Measured properties

Pb0.8Sn0.2Te (Fm-3m, NaCl type, 300 K) by measurement -> unit cell a = 6.432 Å
NaAlSi2O6(H2O) (I41/acd, analcime, tetragonal) by measurement -> unit cell a = 13.729 Å, c = 13.709 Å
PuH2.5 (Fm-3m, CaF2 type) by measurement -> unit cell a = 5.34 Å
Ce (P63/mmc, β (double A3), 298 K) by measurement -> unit cell a = 3.68 Å, c = 11.92 Å